Measured properties

Task: give the experimental result for SiO2 (coesite, 298 K).
Answer: unit cell a = 7.15 Å, b = 12.38 Å, c = 7.15 Å

Q: What unit cell has been measured for SrRuO3 (perovskite)?
A: a = 3.93 Å.

Q: What unit cell has been measured for NaI (Fm-3m, rocksalt, 298 K)?
A: a = 6.47 Å.

Task: give the experimental result for Fe3Sb2 (P63/mmc, NiAs type).
Answer: unit cell a = 4.12 Å, c = 5.17 Å

Q: What unit cell has been measured for I (orthorhombic)?
A: a = 4.8 Å, b = 7.27 Å, c = 9.8 Å.

Task: give the experimental result for CdTe (β (cubic)).
Answer: unit cell a = 6.48 Å

Task: give the experimental result for Pt (Fm-3m, fcc, 1200 K).
Answer: unit cell a = 3.96 Å

Task: give the experimental result for PbAl3(AsO4)(SO4)(OH)6 (hidalgoite, rhombohedral).
Answer: unit cell c = 16.99 Å